Reported measurements

formula, source, activation energy of diffusion [kJ/mol]
"Co0.9Ni0.1 (chemical interdiffusion, for Ni, 1153 to 1573 K)", measured, 298